{"formula": "Au (from data near half the Debye temperature, calorimetric)", "source": "measured", "Debye temperature [K]": 180}
{"formula": "B2O3 (amorphous, low-temperature limit)", "source": "measured", "Debye temperature [K]": 259}
{"formula": "Ba (from data between one third of the Debye temperature and the Debye temperature, resistivity)", "source": "measured", "Debye temperature [K]": 100}
{"formula": "Sr (from low-temperature heat capacity, calorimetric)", "source": "measured", "Debye temperature [K]": 147}
{"formula": "PbF2 (Fm-3m, fluorite, from room-temperature elastic constants, Hill average, elastic, 300 K)", "source": "measured", "Debye temperature [K]": 221.2}
{"formula": "Sm", "source": "measured", "Debye temperature [K]": 150}
{"formula": "Si (cubic)", "source": "measured", "Debye temperature [K]": 653}
{"formula": "CaF2", "source": "measured", "Debye temperature [K]": 510}
{"formula": "Mg2Al3 (β', calorimetric)", "source": "measured", "Debye temperature [K]": 351}
{"formula": "VO1.990 (from Cp at 50-100 K using Debye function tables, calorimetric, 50 to 100 K)", "source": "measured", "Debye temperature [K]": 890}
{"formula": "LiCl", "source": "measured", "Debye temperature [K]": 420}
{"formula": "C (diamond, calorimetric)", "source": "measured", "Debye temperature [K]": 2200}
{"formula": "Ti (P63/mmc, hcp, determined near 4 K)", "source": "measured", "Debye temperature [K]": 420}
{"formula": "Be (Bloch-Grüneisen fit, high-temperature value (theta/3 to theta), resistivity)", "source": "measured", "Debye temperature [K]": 1240}
{"formula": "Pb (approximate)", "source": "measured", "Debye temperature [K]": 100}
{"formula": "Sn (α, gray, 298 K)", "source": "measured", "Debye temperature [K]": 254}
{"formula": "AgCl (at T about half the Debye temperature, calorimetric)", "source": "measured", "Debye temperature [K]": 180}
{"formula": "Fe (Im-3m, bcc, elastic, 0 K)", "source": "measured", "Debye temperature [K]": 478}
{"formula": "Ba8In15.3Si1.6Ge29.1 (type-I clathrate, calorimetric)", "source": "measured", "Debye temperature [K]": 203}
{"formula": "Ti0.6563Nb0.3437 (Im-3m, bcc, beta-annealed and quenched, calorimetric)", "source": "measured", "Debye temperature [K]": 225}
{"formula": "FeS2 (from heat capacity near T = half theta, calorimetric)", "source": "measured", "Debye temperature [K]": 630}
{"formula": "CdCr2S4 (from heat capacity, 172-673 K, calorimetric)", "source": "measured", "Debye temperature [K]": 415}
{"formula": "Co2SiO4 (elastic, 500 K)", "source": "measured", "Debye temperature [K]": 545}
{"formula": "ZnS (F-43m, zincblende, 300 K)", "source": "measured", "Debye temperature [K]": 300}
{"formula": "Ca (at T about half the Debye temperature, calorimetric)", "source": "measured", "Debye temperature [K]": 230}
{"formula": "NbC0.98 (calorimetric)", "source": "measured", "Debye temperature [K]": 604}
{"formula": "Er (P63/mmc, hcp, calorimetric)", "source": "measured", "Debye temperature [K]": 163}
{"formula": "KF (measured at about half the Debye temperature)", "source": "measured", "Debye temperature [K]": 336}
{"formula": "Kr (solid, Debye-Waller temperature, diffraction, 10 K)", "source": "measured", "Debye temperature [K]": 64}
{"formula": "Cs", "source": "measured", "Debye temperature [K]": 40.5}
{"formula": "Re (low-temperature limit, calorimetric, 0 K)", "source": "measured", "Debye temperature [K]": 430}
{"formula": "Zr3RhH5.5 (amorphous, made by hydriding amorphous Zr3Rh, calorimetric)", "source": "measured", "Debye temperature [K]": 347}